Values from experiment

## Fe3Sn2 (extrapolated to 0 K from data above 480 K, 0 K)
Experimental results
spin-wave stiffness: 231 meV Å²